formula, source, reflectance [%]
"NiAs2 (Pnnm, at 700 nm, rammelsbergite, R2, polished section)", measured, 56.8
Ir (at 10000 nm), measured, 96
"FeAsS (at 540 nm, arsenopyrite, minimum)", measured, 50
"FeTe2 (at 580 nm, frohbergite)", measured, 44.6
Ni (at 387.4 nm), measured, 46.7
"NiAs (at 640 nm, nickeline, R2, polarised maximum)", measured, 60.9
Si (at 248 nm), measured, 67
"As (Cmce, at 580 nm, arsenolamprite, R1, natural mineral)", measured, 42.7
"Pb2Bi2S5 (at 400 nm, cosalite, mean over grains, unpolarised, natural mineral)", measured, 44.5
"Al (at 500 nm, 99.5% purity)", measured, 90
"Pb2Bi2S5 (Pnma, at 640 nm, cosalite, R2, higher polarised reflectance)", measured, 43.3
Au (at 600 nm), measured, 92.9